[experimental] Cu2FeO3F (Fd-3m, spinel): unit cell = a = 8.418 Å